Laboratory data

| compound | size of the conduction band offset [eV], measured |
|---|---|
| ZrO2 (film, barrier for electron injection from silicon substrate, approximate, with Si, ZrO2's edge is higher) | 1.5 |
| Ga2O3 (C2/m, β, SiO2 by plasma-enhanced ALD, with SiO2, SiO2's edge is higher) | 3.63 |
| (Al0.35Ga0.65)2O3 (β, ALD Al2O3, type I, with Al2O3, Al2O3's edge is higher) | 1.27 |
| Al2O3 (film, Al2O3 by plasma-enhanced ALD, with Ga2O3, Al2O3's edge is higher) | 1.5 |